Values from experiment

Q: What thermal conductivity has been measured for TiO2 (ceramic, sintered, 3-7% porosity, 373 K)?
A: 6.28 W/(m K).

Q: What thermal conductivity has been measured for TiO2 (473 K)?
A: 6.282 W/(m K).

Task: give the experimental result for C (Fd-3m, diamond, approximate value).
Answer: thermal conductivity 2300 W/(m K)

Task: give the experimental result for TiS2 (lattice part, near-stoichiometric, in the basal plane, 300 K).
Answer: thermal conductivity 6.4 W/(m K)

Task: give the experimental result for BeO (ceramic, ceramic of density 2.85 g/cm3).
Answer: thermal conductivity 260 W/(m K)

Task: give the experimental result for ThO2 (373 K).
Answer: thermal conductivity 8.4 W/(m K)

Task: give the experimental result for Pb (commercial purity (chemical lead)).
Answer: thermal conductivity 34.6 W/(m K)

Task: give the experimental result for Ag (very pure, 373 K).
Answer: thermal conductivity 418 W/(m K)